Reported measurements

In the laboratory, Ni0.7Co0.3O (branch presumed to be TO phonon, 4.2 K) shows a zone-centre TO phonon of 11.8 THz.
In the laboratory, NbC (zone-centre optical mode, TO and LO not distinguished) shows a zone-centre TO phonon of 17 THz.
According to lab measurements, Sn (Fd-3m, α (diamond)) has a zone-centre TO phonon of 5.897 THz.
According to lab measurements, Ge (Fd-3m, diamond) has a zone-centre TO phonon of 9.12 THz.
According to lab measurements, FeO (Fm-3m, rocksalt, nonstoichiometric Fe1-xO) has a zone-centre TO phonon of 9.6 THz.
In the laboratory, ZnO (298 K) shows a zone-centre TO phonon of 12.4 THz.
In the laboratory, RbI (Fm-3m, NaCl structure, reststrahlen frequency) shows a zone-centre TO phonon of 2.387 THz.
According to lab measurements, GaP (F-43m, zinc blende, 298 K) has a zone-centre TO phonon of 10.95 THz.
In the laboratory, Ga2S3 (γ, 298 K) shows a zone-centre TO phonon of 9.45 THz.
In the laboratory, Ge (diamond) shows a zone-centre TO phonon of 9.02 THz.